Laboratory data

Te (at 580 nm, tellurium, R1 of bireflectance pair, polished section) | measured | reflectance 57 %
NiSb (P63/mmc, at 400 nm, breithauptite, natural mineral, polished section, unpolarised, mean over grains) | measured | reflectance 48 %